Laboratory data

formula	defect level below the conduction band (measured) [meV]
ZnSe (donor, for Ga)	27.9
Si (donor, for P)	45.59
GaP (deep donor, P site, for O, 1.6 K)	893
GaAs (+/0 transition, undoped as-grown, assignment to isolated vacancy assumed, for As vacancy)	60
SiC (film, 3C, donor, for N)	54
SiC (P63mc, 6H, donor, one of two levels, for P)	70
Si (D trap, thermal emission activation energy, plastically deformed n-type, for dislocation dangling bond)	540
SiC (P63mc, 6H, donor, ground state, h site, for N)	81
Si (donor, Nd 1.4e16 cm-3, for As)	53.64
ZnO (donor, Zn site, for In)	63.2
ZnSe (donor, interstitial, for Li)	21
GaP (donor, P site, thermal ionization, extrapolated to infinite dilution, for Te)	94.7
SiC (P63mc, film, 4H, donor, cubic site, N concentration 3e15 cm-3, for N)	102
Si (donor, valley-orbit split excited 1s(T2) state, for Sb)	32.9
SiC (P63mc, film, 4H, donor, shallower of two N sites, extrapolated to zero doping, for N)	70.9
Si (double donor, 0/+, for thermal donor H)	54.3